Values from experiment

Q: What bond length has been measured for V (bcc, for V-V)?
A: 2.6 Å.

Task: give the experimental result for MnSb (P63/mmc, NiAs type, within Mn chains, for Mn-Mn).
Answer: bond length 2.9 Å